Experimental results

compound, source, ferroelectric Curie temperature [°C]
"LiTaO3 (R3c, near-stoichiometric composition)", measured, 695
"KTa0.5Nb0.5O3 (approximate, cubic to tetragonal)", measured, 100
Sb5O7I (6MA1 (delta)), measured, 195
"Ba0.7Sr0.3TiO3 (ceramic, tetragonal perovskite, sintered at 1450 C, at 1 kHz, diffuse transition)", measured, 34
"Na0.5K0.5NbO3 (ceramic, orthorhombic perovskite, hot pressed)", measured, 420
"Pb3ZnNb2O9 (perovskite, relaxor)", measured, 140
"LiTaO3 (R3c, approximate value)", measured, 620
K0.5Na0.5NbO3 (tetragonal-cubic transition), measured, 410
"Pb(Zr0.52Ti0.48)O3 (film, polycrystalline, RF sputtered, target composition)", measured, 325
Pb(Mg0.3Nb0.6Ti0.1)O3 (ceramic), measured, 40
K4Fe(CN)6(H2O)3, measured, -24.9
(Na0.5Bi0.5)0.92Ba0.08TiO3, measured, 280
"Pb0.98La0.02Zr0.54Ti0.46O3 (ceramic, rhombohedral, nominal composition, pore-free)", measured, 345
BiSBr, measured, -170
"SrBi4Ti4O15 (Aurivillius, literature value)", measured, 530
"Ba0.94Ca0.06Ti0.95Zr0.05O3 (ceramic, [001]-textured ceramic)", measured, 95
"K3Li2Nb5O15 (tungsten bronze, Nb-rich crystal, 53.5 mol% Nb2O5)", measured, 436
BaTiO3 (permittivity peak at cubic-tetragonal transition), measured, 130